Experimental results

In the laboratory, GaAs (zincblende, 298 K) shows an electron affinity of 4.05 eV. According to lab measurements, TiO2 (P42/mnm, rutile, vacuum-reduced n-type, derived using Au work function 4.9 eV) has an electron affinity of 4 eV. According to lab measurements, ZnO has an electron affinity of 4 eV. In the laboratory, Si (n-type, 300 K) shows an electron affinity of 4.01 eV. According to lab measurements, GaSb (zincblende, 300 K) has an electron affinity of 4.06 eV. In the laboratory, Rb3Sb (film) shows an electron affinity of 1.2 eV. According to lab measurements, Si (Fd-3m, diamond, 300 K) has an electron affinity of 4 eV. According to lab measurements, InP (F-43m, zinc blende, 300 K) has an electron affinity of 4.38 eV. In the laboratory, NaCl (from Ag vacuum threshold minus Ag contact barrier) shows an electron affinity of 0.5 eV. In the laboratory, CdTe (cubic) shows an electron affinity of 4.28 eV. According to lab measurements, AlAs (from indirect conduction band minimum) has an electron affinity of 3.5 eV. In the laboratory, Si shows an electron affinity of 4.07 eV. In the laboratory, CaO shows an electron affinity of 1 eV. According to lab measurements, ZnO (from conduction band minimum versus vacuum) has an electron affinity of 4.17 eV. In the laboratory, CuInSe2 (I-42d, chalcopyrite, 300 K) shows an electron affinity of 4.58 eV. In the laboratory, InAs (vacuum-cleaved surface, earlier measurement) shows an electron affinity of 4.9 eV. In the laboratory, InAs (cubic) shows an electron affinity of 4.9 eV. According to lab measurements, C ((100) face, diamond, oxygen-terminated surface, annealed at 500 C) has an electron affinity of 1.4 eV. In the laboratory, AlSb ((110) face) shows an electron affinity of 3.65 eV. According to lab measurements, Si (Fd-3m, diamond, 300 K) has an electron affinity of 4.01 eV. According to lab measurements, K3Sb (hexagonal, n-type photocathode) has an electron affinity of 1.6 eV. According to lab measurements, C ((100) face, diamond, N-doped, hydrogen-terminated, 673 K) has an electron affinity of -0.2 eV. In the laboratory, AlN (P63mc, wurtzite, 298 K) shows an electron affinity of 1.9 eV. According to lab measurements, SiO2 (amorphous, 298 K) has an electron affinity of 0.9 eV.